When Sm3S4 is measured, the density is 6.11 g/cm³.
When Zr (initial density of shock samples) is measured, the density is 6.51 g/cm³.